[lab-measured] Cu (mean of various sources): Young's modulus = 125 GPa